{"formula": "TiFeGe (polycrystal, TiFeSi type)", "source": "measured", "unit cell": "a = 7.12 Å, b = 11.022 Å, c = 6.405 Å"}
{"formula": "PbTa2O6 (R3m, rhombohedral)", "source": "measured", "unit cell": "a = 10.55 Å, c = 11.35 Å"}
{"formula": "Ca2Fe22O33 (R32, powder)", "source": "measured", "unit cell": "a = 6.028 Å, c = 62.224 Å"}
{"formula": "Cs2NaAmCl6 (face-centred cubic)", "source": "measured", "unit cell": "a = 10.86 Å"}
{"formula": "PbS (film, nanostructured film, 293 K)", "source": "measured", "unit cell": "a = 5.933 Å"}
{"formula": "P0.31As0.69 (black phosphorus type, orthorhombic)", "source": "measured", "unit cell": "a = 3.55 Å, b = 10.83 Å, c = 4.48 Å"}
{"formula": "BaBr2 (PbCl2 type (C23))", "source": "measured", "unit cell": "a = 8.276 Å, b = 4.956 Å, c = 9.919 Å"}
{"formula": "YNi (orthorhombic)", "source": "measured", "unit cell": "a = 4.11 Å, b = 5.52 Å, c = 7.13 Å"}